Laboratory data

Si (n-type, donor density below 1e14 cm-3, 290 K) | measured | electron mobility 1500 cm²/(V s)
Ba7.96Ga15.85Ge0.05Sn30.14 (I-43m, 2.2e+19 carriers per cm³, type-VIII clathrate, n-type, Hall, 300 K) | measured | electron mobility 85 cm²/(V s)